Values from experiment

Task: give the experimental result for LiFeAs (111, approximate, undoped).
Answer: superconducting temperature 18 K

Q: What superconducting temperature has been measured for Cu2Mo6S8 (R-3, Chevrel)?
A: 10.7 K.

Q: What superconducting temperature has been measured for Al (at least 99.99 wt% pure)?
A: 1.2 K.

Task: give the experimental result for Nb0.5Os0.5.
Answer: superconducting temperature 2.86 K

Task: give the experimental result for YBa2Cu4O8 (orthorhombic 124).
Answer: superconducting temperature 80 K

Q: What superconducting temperature has been measured for Nb0.757Ga0.243 (Pm-3n, A15, before low-temperature anneal)?
A: 18 K.

Task: give the experimental result for IrNb3.
Answer: superconducting temperature 1.9 K

Q: What superconducting temperature has been measured for HgBa2Ca4Cu5O12 (Hg-1245)?
A: 101 K.

Task: give the experimental result for W3O (Pm-3n, film, A15).
Answer: superconducting temperature 3.35 K

Q: What superconducting temperature has been measured for Nb3Ge (approximate, ordinary material, not quenched)?
A: 6 K.

Q: What superconducting temperature has been measured for HoBa2Cu3O7 (film, c-axis film on (100) YSZ)?
A: 90 K.

Q: What superconducting temperature has been measured for Mo2N (film, fcc, dc-sputtered)?
A: 7.4 K.

Task: give the experimental result for Nd1.85Ce0.15CuO4 (T′ structure, approximate, nominal composition, electron-doped).
Answer: superconducting temperature 24 K

Task: give the experimental result for La (one of two values listed).
Answer: superconducting temperature 5.9 K

Task: give the experimental result for Cu3.2Mo6S8 (Chevrel, sulphur content 8-y).
Answer: superconducting temperature 6.4 K

Task: give the experimental result for AuIn2 (cubic).
Answer: superconducting temperature 0.21 K

Task: give the experimental result for Al (zero magnetic field).
Answer: superconducting temperature 1.175 K

Q: What superconducting temperature has been measured for (V0.96Ce0.04)3Si (Pm-3n, Cr3Si type)?
A: 15.32 K.

Q: What superconducting temperature has been measured for SrTiO3 (doped)?
A: 0.43 K.

Q: What superconducting temperature has been measured for YBa2Cu3O7 (oxygen content near 7.0)?
A: 93 K.

Q: What superconducting temperature has been measured for Si0.218V0.694B0.088 (Pm-3n, A15)?
A: 16.2 K.

Task: give the experimental result for HgBa2Ca2Cu3O8 (P4/mmm, Hg-1223, tetragonal).
Answer: superconducting temperature 110 K

Q: What superconducting temperature has been measured for Y0.5La0.125Sm0.125Dy0.125Er0.125Ba2Cu3O7 (polycrystal, approximate; oxygen content 7-delta)?
A: 92 K.

Task: give the experimental result for HgBa2CuO4 (nominal formula, oxygen content variable).
Answer: superconducting temperature 95 K

Task: give the experimental result for SmLa0.8Sr0.2CuO4 (tetragonal T*-phase, maximum reported Tc).
Answer: superconducting temperature 24 K

Q: What superconducting temperature has been measured for Hg (solid, isotope 199Hg)?
A: 4.161 K.

Q: What superconducting temperature has been measured for Zn (transition midpoint, zero field, long-annealed)?
A: 0.8507 K.

Q: What superconducting temperature has been measured for Cd?
A: 0.56 K.

Task: give the experimental result for HgBa2Ca2Cu3O8 (ceramic, Hg-1223, diamagnetic onset, oxygen-annealed with excess oxygen O8+delta, sample about 62% Hg-1223 phase).
Answer: superconducting temperature 133 K

Task: give the experimental result for Zr0.73Mo0.27 (amorphous, film).
Answer: superconducting temperature 4.15 K

Q: What superconducting temperature has been measured for RhHf2 (E9_3)?
A: 1.98 K.

Task: give the experimental result for MgB2 (film, 140 nm sputtered film, parallel to ab).
Answer: superconducting temperature 33.5 K